Laboratory data

composition, source, unit cell
"In (tetragonal A6, 298 K)", experimental, "a = 4.598 Å, c = 4.947 Å"
"MgNi2 (P63/mmc, powder, MgNi2 type, secondary phase, in situ under 25 bar D2, 298 K)", experimental, "a = 4.836 Å, c = 15.85 Å"
BaCeO3 (perovskite), experimental, a = 4.397 Å
"BN (w-BN, 298 K)", experimental, "a = 2.55 Å, c = 4.213 Å"
"CaBaLaCu3O7 (film, tetragonal, nominal O7)", experimental, "a = 3.88 Å, c = 11.64 Å"
"BaTiO3 (powder, cubic)", experimental, a = 4.006 Å
"RbH (Fm-3m, NaCl type (B1))", experimental, a = 6.04 Å
"ZnTi1.5O4 (Fd-3m, spinel)", experimental, a = 8.395 Å
"TaN (ϵ, B35 type)", experimental, "a = 5.185 Å, c = 2.908 Å"
"Ni3Al2SiO8 (phase IV, quenched from high pressure)", experimental, "a = 5.665 Å, b = 28.646 Å, c = 8.091 Å"
"BaGe2 (I41/amd, alpha-ThSi2 type, high-pressure phase)", experimental, "a = 4.755 Å, c = 14.73 Å"
"Ni13P3Sn8 (powder, T4, triclinic Ni13P3Sn8 type)", experimental, c = 13.19 Å